Values from experiment

According to lab measurements, Co (P63/mmc, hcp, for Co-Co, 298 K) has a bond length of 2.497 Å.

According to lab measurements, La0.968Mn0.968O3 (R-3c, rhombohedral perovskite, for Mn-O, 300 K) has a bond length of 1.9737 Å.

In the laboratory, In2CoS4 (spinel, for In-S) shows a bond length of 2.55 Å.

In the laboratory, Yb2SiO5 (RE Oxy B type, mean over SiO4 tetrahedron, for Si-O) shows a bond length of 1.63 Å.

In the laboratory, Ca1.11Mn0.89(CO3)2 (R-3, kutnahorite, A site, occupancy Ca0.84Mn0.16, for Ca-O) shows a bond length of 2.351 Å.

In the laboratory, RbAlSi3O8 (mean over T2 tetrahedron, disordered Si/Al, for (Si,Al)-O) shows a bond length of 1.632 Å.

According to lab measurements, CdTe (F-43m, sphalerite, for Cd-Te) has a bond length of 2.83 Å.

In the laboratory, Y (to 6 neighbours in same close-packed layer, for Y-Y, 298 K) shows a bond length of 3.648 Å.

According to lab measurements, SnS (SnS type, for Sn-S) has a bond length of 2.62 Å.

According to lab measurements, S (P21/c, β-S8 (monoclinic), mean, molecules on ordered sites, for S-S, 218 K) has a bond length of 2.048 Å.

According to lab measurements, Sc2S3 (oF80, for Sc-S) has a bond length of 2.57 Å.

According to lab measurements, TiO2 (Pbca, brookite, third of 6 unequal bonds, for Ti-O) has a bond length of 1.94 Å.

In the laboratory, AlWO4 (C2/m, for W-W) shows a bond length of 2.61 Å.

In the laboratory, Y3Al5O12 (Al(1) site, for Al-O) shows a bond length of 1.937 Å.

According to lab measurements, BaRuO3 (rhombohedral, three longer Ru-O distances, for Ru-O) has a bond length of 2.02 Å.

In the laboratory, (NH4)2H2P2O7 (P-OH bond, for P-O) shows a bond length of 1.559 Å.

According to lab measurements, Au (fcc, for Au-Au, 676 K) has a bond length of 2.897 Å.

According to lab measurements, KAl3Si3O10(OH)2 (muscovite, for O-H) has a bond length of 0.92 Å.

According to lab measurements, As2O5 (mean, tetrahedral AsO4 site, for As-O) has a bond length of 1.68 Å.

In the laboratory, InS (oP8, for In-In) shows a bond length of 2.8 Å.

According to lab measurements, BN (P63mc, wurtzite, for B-N) has a bond length of 1.56 Å.

In the laboratory, LaMnO3 (orthorhombic perovskite, middle of three Mn-O distances, Jahn-Teller distorted, for Mn-O) shows a bond length of 1.96 Å.

In the laboratory, LiGaO2 (average of four bonds in experimental structure, for Ga-O) shows a bond length of 1.839 Å.

In the laboratory, CaAl2Si2O8 (primitive anorthite, shortest cation-oxygen distance, Ca(zi) site, for Ca-O) shows a bond length of 2.3 Å.